Reported measurements

Zn (for In, along c, 444 to 689 K) was studied experimentally, and its activation energy of diffusion equals 79.9 kJ/mol.
Cu (for S, 1073 to 1273 K) was studied experimentally, and its activation energy of diffusion equals 206 kJ/mol.
As measured, Fe (from 700 C to Curie temperature, for Ag) is found to have an activation energy of diffusion of 297.2 kJ/mol.
Cu (Fm-3m, fcc, for Cu) was studied experimentally, and its activation energy of diffusion equals 213 kJ/mol.